Fe (film, fct, 7 monolayers on Cu(001), peak of field distribution, for Fe, 296 K) | experimental | hyperfine field 29 T